{"formula": "TiO2 (ceramic, sintered, at 0.3-10 GHz)", "source": "lab-measured", "static permittivity": 90}
{"formula": "BaAl2Si2O8 (ceramic, celsian)", "source": "lab-measured", "static permittivity": 6.5}
{"formula": "ZrTiO4", "source": "lab-measured", "static permittivity": 42}
{"formula": "CaTiO3 (ceramic)", "source": "lab-measured", "static permittivity": 150}
{"formula": "Pb0.94Sr0.06Ti0.47Zr0.53O3 (ceramic)", "source": "lab-measured", "static permittivity": 1300}
{"formula": "GaAs (high-frequency (electrical signal, not optical) value)", "source": "lab-measured", "static permittivity": 13.2}
{"formula": "CaCO3 (calcite, 298 K)", "source": "lab-measured", "static permittivity": 8.3}
{"formula": "LiNbO3 (3m, unclamped, congruent Li/Nb=0.972, in the basal plane)", "source": "lab-measured", "static permittivity": 84.5}
{"formula": "LiNbO3 (unclamped, congruent, 2 mol% ZrO2, along c, 298 K)", "source": "lab-measured", "static permittivity": 29}
{"formula": "Mg2Al4Si5O18 (ceramic, cordierite)", "source": "lab-measured", "static permittivity": 4.5}
{"formula": "HfO2 (film)", "source": "lab-measured", "static permittivity": 26}
{"formula": "Ga2O3 (C2/m, β, along normal to (100), 298 K)", "source": "lab-measured", "static permittivity": 10.2}
{"formula": "S (0.1-1 kHz, along c, 298 K)", "source": "lab-measured", "static permittivity": 4.44}
{"formula": "Ge (Fd-3m, diamond cubic, 0 K)", "source": "lab-measured", "static permittivity": 15.8}
{"formula": "Al2O3 (amorphous, film, plasma ALD at room temperature, largely amorphous, about 8 at.% C and 3 at.% N impurities)", "source": "lab-measured", "static permittivity": 7.3}
{"formula": "NaAlSi3O8 (albite, natural mineral, dielectric-liquid separation method)", "source": "lab-measured", "static permittivity": 4.7}
{"formula": "Ba(Yb0.5Nb0.5)O3 (ceramic, microwave)", "source": "lab-measured", "static permittivity": 36}
{"formula": "Ba3ZnTa2O9 (ceramic, perovskite, microwave, sintered 1650 C, 2 h)", "source": "lab-measured", "static permittivity": 30.2}
{"formula": "LaGaO3 (orthorhombic perovskite)", "source": "lab-measured", "static permittivity": 26}
{"formula": "BaTiO3 (tetragonal, constant strain (clamped), along a, 298 K)", "source": "lab-measured", "static permittivity": 1970}
{"formula": "Se (amorphous)", "source": "lab-measured", "static permittivity": 7.2}
{"formula": "AgNa(NO2)2 (at 9.4 GHz, 298 K)", "source": "lab-measured", "static permittivity": 4.5}
{"formula": "Al2O3 (R-3c, corundum, ruby, Cr-doped, along c, 298 K)", "source": "lab-measured", "static permittivity": 11.28}
{"formula": "CdSe (P63mc, wurtzite, averaged)", "source": "lab-measured", "static permittivity": 9.4}
{"formula": "ZnS (P63mc, wurtzite, unclamped, in the basal plane)", "source": "lab-measured", "static permittivity": 8.6}
{"formula": "BaLa3Ti2NbO12 (ceramic, microwave frequency)", "source": "lab-measured", "static permittivity": 42.4}
{"formula": "PbTiO3 (film, at 1 kHz, 1 mol% Nb doped, (001) oriented, along c)", "source": "lab-measured", "static permittivity": 170}
{"formula": "InAs", "source": "lab-measured", "static permittivity": 14.8}
{"formula": "Na0.5Bi4.5Ti4O15 (combustion-synthesised material)", "source": "lab-measured", "static permittivity": 82}
{"formula": "SrZrO3 (Pnma, ceramic, orthorhombic perovskite, at 10 kHz)", "source": "lab-measured", "static permittivity": 21}
{"formula": "KNO3 (niter)", "source": "lab-measured", "static permittivity": 5}
{"formula": "Al2O3 (R-3c, ceramic, corundum, near theoretical density, high purity, at microwave frequencies)", "source": "lab-measured", "static permittivity": 10}